Reported measurements

formula & method & defect level above the valence band [eV] \\
\hline
Si (labelled A (hole trap), implanted impurity, for Ni) & experiment & 0.21 \\
Si (donor (0/+), for Fe-B pair) & experiment & 0.1 \\